Experimental results

Nd2(SO4)3(H2O)5 (C2/c, monoclinic C2/c, X-ray density) by measurement -> density 3.31 g/cm³
NbN (ε, hexagonal) by measurement -> density 8.43 g/cm³
SiO2 (quartz) by measurement -> density 2.654 g/cm³
SrGeOSe2 (orthorhombic) by measurement -> density 4.6 g/cm³